compound & method & bond length [Å] \\
\hline
K3Cr(O2)4 (longer of two Cr-O distances, refinement R = 8.5%, for Cr-O) & experiment & 1.972 \\
CuHg2Ti (F-43m, ordered NaTl-type variant, for Hg-Ti) & experiment & 2.67 \\
Cs2PbCl6 (cubic, for Pb-Cl) & experiment & 2.5 \\
TlSe (I4/mcm, four-coordinate Tl(2) site, for Tl-Se) & experiment & 2.68 \\
Ni1.4Mo6S8 (R-3, rhombohedral, shortest intracluster distance, within Mo3 triangle, for Mo-Mo) & experiment & 2.698 \\
Y3Al5O12 (four-coordinate Al site, for Al-O) & experiment & 1.761 \\
S5N5Ga2Cl7 (bridging bond in M2X7 anion, for Ga-Cl) & experiment & 2.31 \\
FeAsS (arsenopyrite, for As-Fe) & experiment & 2.37 \\
Fe2O3 (R-3c, α, hematite, corundum type, shorter of two Fe-O distances, for Fe-O) & experiment & 1.95 \\
Fe3(SO4)4(H2O)14 (P-1, roemerite, Fe(2)-O(12), Fe3+ site, water oxygen, for Fe-O) & experiment & 2.047 \\
SrPd3O4 (Pm-3n, powder, NaxPt3O4 type, for Sr-O) & experiment & 2.523 \\
Cu(H2O)4(UO2HGeO4)2(H2O)2 (C2/m, shortest Cu-water distance, for Cu-O) & experiment & 1.94 \\
MgBr2 (for Mg-Br) & experiment & 2.7 \\
Ag3AuTe2 (I4132, petzite, for Au-Te) & experiment & 2.53 \\
NbO (metal-metal distance within Nb6 cluster, for Nb-Nb) & experiment & 2.98 \\
YBa2Cu3O7 (Pmmm, orthorhombic, Ba-O(1) bond, for Ba-O) & experiment & 2.747 \\
RhAs3 (Im-3, skutterudite, for Rh-As) & experiment & 2.434 \\
Co0.77Gd0.23 (amorphous, film, sputtered; same peak positions assigned across Co-Gd compositions 77-23 and 68-32, for Co-Gd) & experiment & 2.95 \\
SiO2 (P3221, α-quartz, shorter of two distances, for Si-O) & experiment & 1.608 \\
MnS (P63mc, wurtzite (B4), for Mn-S) & experiment & 2.427 \\
PtO2 (α, for Pt-O) & experiment & 2.07 \\
SeO3 (cyclic tetramer, ring oxygen, first of two, for Se-O) & experiment & 1.75 \\
FePS3 (one of three inequivalent bond pairs in MS6 octahedron, for Fe-S) & experiment & 2.547 \\
CuFe2(SO4)4(H2O)6 (ransomite, to H2O, two of four square-planar bonds, for Cu-O) & experiment & 1.96 \\
Fe2SiO4 (fayalite (olivine), average over six-coordinate M2 site, for Fe-O) & experiment & 2.19 \\
Y0.8Pr0.2Ba2Cu3O7 (orthorhombic, Cu(2)-O(1) bond, for Cu-O) & experiment & 2.295 \\
HgBa2Ca2Cu3O8 (Hg-1223, Cu2-O in plane, for Cu-O) & experiment & 1.924 \\
Cs2(Ni(H2O)6)3(HPO3)4 (C2/m, mean over the coordination polyhedron, for P-O) & experiment & 1.525 \\
CuFeO2 (R-3m, delafossite, shortest metal-metal contact, not the Cu-O bond, for Cu-Cu, in the basal plane) & experiment & 3.04 \\
U2N2S (P-3m1, Ce2O2S type, mean of 4 bonds, for U-N) & experiment & 2.29 \\
BiOCl (Bi-halogen distance within layer, for Bi-Cl) & experiment & 3.07 \\
Sm2(SO4)3(H2O)8 (to O(6), one of eight Sm-O, for Sm-O) & experiment & 2.403 \\